Pb0.92Li0.04Al0.04ZrO3 (film, perovskite, temperature of permittivity maximum, diffuse relaxor-like transition) by measurement -> ferroelectric Curie temperature 164 °C
K13.6Na13.1Ba73.3Nb173.3O519.9 (tungsten bronze) by measurement -> ferroelectric Curie temperature 453 °C
Pb5Ge3O11 (grown by glass remelting) by measurement -> ferroelectric Curie temperature 178 °C
(NH4)V(SO4)2(H2O)12 by measurement -> ferroelectric Curie temperature -157 °C
NaNO2 (order-disorder transition) by measurement -> ferroelectric Curie temperature 163 °C
PbIn0.14Mg0.1333Nb0.4067Ti0.32O3 (ceramic, <001> textured 97%, contains 5% BaTiO3 templates) by measurement -> ferroelectric Curie temperature 200 °C
CaBi2Ta2O9 (ceramic, bismuth layer-structured) by measurement -> ferroelectric Curie temperature 940 °C
Pb(Zn0.3333Nb0.6667)O3 (perovskite, relaxor, diffuse transition) by measurement -> ferroelectric Curie temperature 140 °C
Bi0.22Pb0.78Sc0.22Ti0.68Mn0.0333Nb0.0667O3 (ceramic) by measurement -> ferroelectric Curie temperature 420 °C
PbZr0.6Ti0.4O3 (ceramic) by measurement -> ferroelectric Curie temperature 350 °C
Pb2InNbO6 (perovskite, relaxor, permittivity maximum) by measurement -> ferroelectric Curie temperature 90 °C
K0.95Li0.05Ta0.59Nb0.41O3 by measurement -> ferroelectric Curie temperature 22 °C
Pb(Zn0.1667Nb0.3333Zr0.235Ti0.265)O3 (ceramic, perovskite, permittivity maximum at 1 kHz, diffuse transition, sintered at 1150 C) by measurement -> ferroelectric Curie temperature 246 °C
Pb0.962Ba0.024Sr0.024(Sc0.5Nb0.5)0.16(Mg0.3333Nb0.6667)0.17(Ni0.3333Nb0.6667)0.17Zr0.13Ti0.37O3 (ceramic, perovskite) by measurement -> ferroelectric Curie temperature 153 °C
Pb(Hf0.53Ti0.47)O3 (perovskite, morphotropic phase boundary composition) by measurement -> ferroelectric Curie temperature 340 °C
KNbO3 by measurement -> ferroelectric Curie temperature 430 °C
RbLiSO4 (upper limit of ferroelectric phase IV, stable 166-188 C) by measurement -> ferroelectric Curie temperature 188 °C